Experiments find that BaPtBr6(H2O)10 (monoclinic) has a density of 3.71 g/cm³.
Experiments find that MgSO3(H2O)3 (orthorhombic) has a density of 2.117 g/cm³.
Experiments find that Pu (298 K) has a density of 19.7 g/cm³.
Experiments find that Al2O3 (α (corundum)) has a density of 3.987 g/cm³.
Experiments find that HgSO4 (orthorhombic, experimental density) has a density of 6.49 g/cm³.
Experiments find that Na2Mg(SO4)2(H2O)4 has a density of 2.25 g/cm³.
Experiment gives Y3Al5O12 (Ia-3d, garnet, specific gravity) a density of 4.6 g/cm³.
Experiment gives Sn(SeO3)2 (α, cubic, calculated from X-ray cell) a density of 4.534 g/cm³.
Experiments find that Mn4AsSi3O12(OH) (P21/c, tiragalloite, measured specific gravity) has a density of 3.84 g/cm³.
Experiment gives Li3N a density of 1.27 g/cm³.
Experiment gives CuAl2O4 (Fd-3m, spinel) a density of 4.6 g/cm³.
Experiment gives NaMnO2 (Pmmn, β) a density of 4.2 g/cm³.
Experiment gives RbOH (298 K) a density of 3.2 g/cm³.
Experiment gives CuY3SnS7 (hexagonal) a density of 4.468 g/cm³.
Experiments find that Ti2B5 has a density of 4.627 g/cm³.
Experiment gives IrB1.1 (approximate composition) a density of 16.73 g/cm³.